| composition | heat capacity [J/(mol K)], experimental |
|---|---|
| Cu (Fm-3m, fcc, 293 K) | 24.46 |
| MgB2 (300 K) | 48 |